Laboratory data

composition, source, longitudinal speed of sound [m/s]
"Sm0.75Y0.25S (Fm-3m, polycrystal, NaCl type)", experimental, 3448
"Ba0.917Ca0.083TiO3 (ceramic, poled ceramic, along poling axis, constant D (piezoelectrically stiffened), along c, 298 K)", experimental, 5640
MgAl2O4 (along [110]), experimental, 10200
"O2 (polycrystal, α, 4 K)", experimental, 1855
"Pd (polycrystal, 293 K)", experimental, 4372
"Fe (soft iron, 293 K)", experimental, 5957
Si (along [110]), experimental, 9134
Fe, experimental, 5837
CoSbS, experimental, 5878
"Zn4Si2O7(OH)2(H2O) (hemimorphite, near a-b plane; along = direction cosines, along [-0.22,-0.975,0.024], 298 K)", experimental, 6466
"SiO2 (amorphous, fused quartz)", experimental, 5970
H2O (ice), experimental, 3840
"H2O (ice, approximate value)", experimental, 3990
"CdS (Z-cut, along c)", experimental, 4460
Zn (293 K), experimental, 4187
"Ba0.4Na0.2NbO3 (orthorhombic mm2, thickness extensional, piezoelectrically stiffened, along c)", experimental, 6150
"Pb(Mg0.3333Nb0.6667)0.7Ti0.3O3 (after DC poling, along plate thickness)", experimental, 4565
"BaSnO3 (flux-grown, 298 K)", experimental, 6150
Au (along [110]), experimental, 3376
Ge (along [100]), experimental, 4900
"LiNbO3 (quasi-longitudinal wave, along 36° rotated y-cut)", experimental, 7400
Zn (typical value), experimental, 4200
"TeO2 (P41212, paratellurite, from elastic constants, along [001])", experimental, 4200
"Fe (polycrystal, soft iron)", experimental, 5960